## Bi2Se3 (C33, for Sb, 633 to 773 K)
Measured results
activation energy of diffusion: 30 kcal/mol

## AgI (α, for I)
Measured results
activation energy of diffusion: 16 kcal/mol

## Ta (for Ta)
Measured results
activation energy of diffusion: 100 kcal/mol

## Mg (polycrystal, for Fe, 673 to 873 K)
Measured results
activation energy of diffusion: 21 kcal/mol

## Ni0.74Fe0.26 (Fe percentage not stated as atomic or weight, for Ni, 1087 to 1473 K)
Measured results
activation energy of diffusion: 50 kcal/mol

## Co0.891Ni0.109 (for Co, 1137 to 1321 K)
Measured results
activation energy of diffusion: 67 kcal/mol

## Fe0.79Cr0.21 (for Fe, 1333 to 1523 K)
Measured results
activation energy of diffusion: 54 kcal/mol

## Hf (β (bcc), low-temperature term of two-exponential fit, for Hf)
Measured results
activation energy of diffusion: 39 kcal/mol